Laboratory data

Task: give the experimental result for C (Fd-3m, diamond, type Ia, about 2000 ppm N).
Answer: thermal conductivity 900 W/(m K)

Q: What thermal conductivity has been measured for Al2O3 (R-3c, corundum, along a)?
A: 31.2 W/(m K).

Q: What thermal conductivity has been measured for Mo2B5 (293 K)?
A: 27 W/(m K).

Task: give the experimental result for AlN (natural isotope abundance, 298 K).
Answer: thermal conductivity 320 W/(m K)